{"formula": "UN (Fm-3m, polycrystal, rock-salt, for N, 1773 to 2173 K)", "source": "experimental", "diffusion prefactor D0 [cm²/s]": 0.00026}
{"formula": "ZrO2 (for O, 873 to 1273 K)", "source": "experimental", "diffusion prefactor D0 [cm²/s]": 0.0234}
{"formula": "Ti0.85Fe0.15 (β, chemical interdiffusion, for Fe, 973 to 1573 K)", "source": "experimental", "diffusion prefactor D0 [cm²/s]": 3.6}
{"formula": "Fe (γ, for Mn)", "source": "experimental", "diffusion prefactor D0 [cm²/s]": 0.57}
{"formula": "Fe0.547Ni0.453 (polycrystal, for W)", "source": "experimental", "diffusion prefactor D0 [cm²/s]": 13.9}
{"formula": "Au0.65Ni0.35 (for Au, 1123 to 1198 K)", "source": "experimental", "diffusion prefactor D0 [cm²/s]": 0.06}
{"formula": "Al2Zr3 (interdiffusion, for Al, 1273 to 1573 K)", "source": "experimental", "diffusion prefactor D0 [cm²/s]": 3.4}
{"formula": "Pt (for Pt, 1523 to 1998 K)", "source": "experimental", "diffusion prefactor D0 [cm²/s]": 0.22}